compound, source, defect level above the valence band [meV]
"CdTe (hole trap, Cl-compensated semi-insulating, for Cd vacancy-Cl on Te site complex)", measured, 137
"ZnSe (film, acceptor, shallow, corrected to unstrained ZnSe, for Na)", measured, 127.9
"GaAs (acceptor, for Mn, 28 K)", measured, 113.1
"Ge (neutral double acceptor, for Cd)", measured, 54.96
"GaN (P63mc, wurtzite, acceptor, for Zn)", measured, 340
"SiC (P63mc, 4H, acceptor, shallowest reported, for B, 300 K)", measured, 300
"CdS (acceptor, shallower of two levels, for P)", measured, 120
"AlN (acceptor activation energy, for Mg)", measured, 630
"ZnSe (acceptor, cation site, for Na)", measured, 124
"SiC (R3m, 15R, acceptor, first hexagonal site, for Ga)", measured, 282
"Si (acceptor, for Al)", measured, 68
"In0.53Ga0.47As (shallow acceptor, for C)", measured, 13
"GaAs (acceptor, Ga site, for Zn)", measured, 31.4
"Al0.1Ga0.9As (film, hole trap, apparent thermal activation energy, LPE layer, for Fe)", measured, 560
"GaAs (acceptor, approximate value, assignment to carbon probable, for C)", measured, 26
"ZnSe (acceptor, for Na)", measured, 102